Si (at 0 K) | measured | cohesive energy 4.64 eV per atom
Na2Se | measured | cohesive energy 2.72 eV per atom
Eu (Im-3m, bcc) | measured | cohesive energy 1.9 eV per atom
AgI | measured | cohesive energy 2.3 eV per atom
Sc | measured | cohesive energy 3.93 eV per atom
Sr (heat of vaporization at room temperature, 298 K) | measured | cohesive energy 1.69 eV per atom
Rb (enthalpy of sublimation to monatomic gas at 298 K, 298 K) | measured | cohesive energy 0.84994 eV per atom
Hg (solid, heat of sublimation at 0 K, 0 K) | measured | cohesive energy 0.67371 eV per atom
Si | measured | cohesive energy 4.75 eV per atom
Al (heat of atomization) | measured | cohesive energy 3.25 eV per atom
Ca (sublimation energy) | measured | cohesive energy 1.85 eV per atom
W (at 0 K) | measured | cohesive energy 8.66 eV per atom
ZrB2 (hexagonal, atomization energy from thermochemical data at 298 K, 298 K) | measured | cohesive energy 7.11 eV per atom
RbCl | measured | cohesive energy 3.35 eV per atom
C (Fd-3m, diamond) | measured | cohesive energy 7.4 eV per atom
AsI3 | measured | cohesive energy 1.76 eV per atom
Tl2S | measured | cohesive energy 2.52 eV per atom
CaBr2 | measured | cohesive energy 3.76 eV per atom
Cl (solid, at 298.15 K or the melting point, not 0 K) | measured | cohesive energy 1.4 eV per atom
ScN (Fm-3m, rock-salt) | measured | cohesive energy 6.7 eV per atom
U (from enthalpy values) | measured | cohesive energy 5.5 eV per atom
CuF2 | measured | cohesive energy 3.55 eV per atom
K | measured | cohesive energy 0.94 eV per atom
W (heat of vaporisation to atoms) | measured | cohesive energy 8.8 eV per atom